Laboratory data

| formula | Seebeck coefficient [μV/K], measured |
|---|---|
| Al (99.7% pure, 298 K) | -1.35 |
| Ni3Al (polycrystal, annealed, residual resistivity 1.64 uohm cm, 300 K) | 5.7 |
| Sb2Te3 (2.1e+20 carriers per cm³, p-type, along c, 300 K) | 92 |
| Pt (1073 K) | -18.6 |
| TiO (293 K) | -5 |
| YC2 | -0.8 |
| Fe (99.95% pure, 273 K) | 16 |
| CeRu4Sb12 (approximate peak value, near 100 K, 100 K) | 130 |
| Zr (older Pb reference scale, 273 K) | 9.5 |
| Cd3(As0.3P0.7)2 (1.2e+18 carriers per cm³, n-type, zero magnetic field, 90 K) | -26.9 |
| PrFe4P12 (Im-3, filled skutterudite, 5 K) | -130 |
| Bi2S2.90Cl0.10 (polycrystal, 1.6e+19 carriers per cm³, n-type, textured, perpendicular to pressing direction, 298 K) | -99.632 |